Measured properties

YNi2B2C (298 K) by measurement -> bulk modulus 200 GPa
Ta by measurement -> bulk modulus 191 GPa
Re (298 K) by measurement -> bulk modulus 360 GPa
Fe2SiO4 (fayalite (olivine), adiabatic, isotropic average from single-crystal moduli, 298 K) by measurement -> bulk modulus 134 GPa
FeSe2 (Pnnm, marcasite, third-order Birch-Murnaghan fit, K0' fixed at 4.6, 298 K) by measurement -> bulk modulus 114.1 GPa
Ag (298 K) by measurement -> bulk modulus 97 GPa
Ni2SiO4 (Fd-3m, powder, spinel) by measurement -> bulk modulus 214 GPa
Fe2SiO4 (Fd-3m, γ (spinel), isothermal) by measurement -> bulk modulus 212 GPa